| Material | E_g (eV) |
|---|---|
| Ag2PbSiS4 | 1.87 |
| Nb3Ag | 0 |